Values from experiment

Researchers measured Zr0.920Y0.080O1.960 (film, tetragonal t', coating annealed 1 h at 1300 C, 7.4 wt% yttria) and found that its unit cell is a = 3.614 Å, c = 5.166 Å.
When BaYb0.5Nb0.5O3 (Pm-3m, cubic perovskite) is measured, the unit cell is a = 4.192 Å.
When Al (Fm-3m, fcc) is measured, the unit cell is a = 4.046 Å.
When NaAl(AsO4)F (durangite) is measured, the unit cell is a = 7.31 Å, b = 8.48 Å, c = 6.54 Å.
When CuBrTe (tetragonal) is measured, the unit cell is a = 16.4 Å, c = 4.72 Å.
When YBa2Cu3O7 (powder, 16O-enriched, nitrate-derived, near full oxygenation) is measured, the unit cell is a = 3.819 Å, b = 3.887 Å, c = 11.68 Å.
Researchers measured Ce3Pd23.75B6 and found that its unit cell is a = 11.745 Å, b = 10.457 Å, c = 15.976 Å.
Researchers measured Ho2O3 (Ia-3, cubic C-type (bixbyite)) and found that its unit cell is a = 10.606 Å.
When CuIn(Se0.75S0.25)2 (I-42d, chalcopyrite) is measured, the unit cell is a = 5.71 Å, c = 11.43 Å.
When NH4I (Fm-3m, NaCl structure (modification I), 295 K) is measured, the unit cell is a = 7.259 Å.
Researchers measured Na4(UO2)(CO3)3 (čejkaite, triclinic cell) and found that its unit cell is a = 9.291 Å, b = 9.292 Å, c = 12.895 Å.
Researchers measured Ni3N (hexagonal) and found that its unit cell is a = 2.67 Å, c = 4.307 Å.
When CoSb3 (skutterudite, 298 K) is measured, the unit cell is a = 9.039 Å.
When V2AsC (P63/mmc) is measured, the unit cell is a = 3.11 Å, c = 11.3 Å.
When CrP (MnP type (B31), Pbnm setting) is measured, the unit cell is b = 5.366 Å, c = 3.13 Å.
When BaBi2B2O7 (powder, orthorhombic cell, Z=4) is measured, the unit cell is a = 11.818 Å, b = 8.753 Å, c = 7.146 Å.
When Li5TiP3 (cubic, disordered fluorite-related) is measured, the unit cell is a = 5.96 Å.
When AlSc2 (P63/mmc, powder, Ni2In type) is measured, the unit cell is a = 4.888 Å, c = 6.166 Å.
When Mg0.9Mn0.1Fe2O4 (quenched from 1400 C) is measured, the unit cell is a = 8.406 Å.
When TiAl (P4/mmm, γ, L1_0, at 50 at.% Al) is measured, the unit cell is c = 4.075 Å.
When NaNO2 (120 K) is measured, the unit cell is a = 3.518 Å, b = 5.535 Å, c = 5.382 Å.
When FeF3(H2O)3 (R-3m, α) is measured, the unit cell is a = 9.514 Å, c = 4.788 Å.
When GaN is measured, the unit cell is c = 5.2 Å.
Researchers measured Tl3AsS4 and found that its unit cell is a = 8.86 Å, b = 10.85 Å, c = 9.18 Å.
Researchers measured MnO (powder, antiferromagnetic pseudo-cubic supercell, twice the chemical cell, 80 K) and found that its unit cell is a = 8.85 Å.
Researchers measured Ba4Ge2Sb2Te10 (monoclinic) and found that its unit cell is a = 13.984 Å, b = 13.472 Å, c = 13.569 Å.
Researchers measured EuBa2Cu3O7 (orthorhombic 123) and found that its unit cell is c = 11.65 Å.
Researchers measured ZrO2 (Fm-3m, cubic) and found that its unit cell is a = 5.11 Å.
Researchers measured CoS2 (Pa-3, pyrite) and found that its unit cell is a = 5.534 Å.
When Nb3O7Cl (orthorhombic) is measured, the unit cell is a = 10.88 Å, b = 15.53 Å, c = 3.84 Å.
Researchers measured Fe5Si3 (P63/mcm, Mn5Si3 type, high-temperature phase) and found that its unit cell is a = 6.75 Å.
Researchers measured Cs2NaEuBr6 (Fm-3m, elpasolite (cubic K2NaAlF6 type)) and found that its unit cell is a = 11.378 Å.